{"formula": "CoF2 (298 K)", "source": "measured", "heat capacity [J/(mol K)]": 68.8}
{"formula": "Mg (P63/mmc, hcp, 300 K)", "source": "measured", "heat capacity [J/(mol K)]": 24.72}
{"formula": "Fe2O3 (298 K)", "source": "measured", "heat capacity [J/(mol K)]": 113.6}
{"formula": "Na2SO4 (299.87 K)", "source": "measured", "heat capacity [J/(mol K)]": 127.8}